compound	formation enthalpy (experimental) [kJ/mol]
Cr2N (hexagonal, 298 K)	-114.2
PtS2	-117
MgLa (298 K)	-24.3
KN3	-1.3
Mg3N2 (298 K)	-461.1
Cr2(SO4)3(H2O)18 (cubic, 298 K)	-8339.5
CsI (298 K)	-337
CdTe (F-43m, zincblende)	-100
UAl4 (Imma, D1b, 298 K)	-124
BeF2 (tetragonal)	-1035
CuF2(H2O)2 (C2/m, monoclinic, 298 K)	-1148
GeTe	-33.5
Sb2Te3 (273 K)	-56.49
TiBr2 (P-3m1, 298.15 K)	-405.4
IrSi (298 K)	-134
MnO2 (298 K)	-514.6
V2N (298 K)	-264.5
Na2SO4 (298.15 K)	-1387.1
BeCl2 (mean of two determinations, apparently mixed alpha and beta forms, 298.15 K)	-494.3
Cr2N	-129
Nd2O3	-1800
LaN (298 K)	-303
Mg(OH)2 (brucite, 298.15 K)	-926.3
MgCO3 (298 K)	-1117.1
AuCl3 (298 K)	-115
NaAlSiO4 (nepheline, 298 K)	-2105.4
NH4N(NO2)2 (solid)	-149.89
Ni3Si (Pm-3m, L12)	-148.5
KCN (cubic)	-114
AsI3	-62
CeO2	-1088.3
NiSi (298 K)	-89.9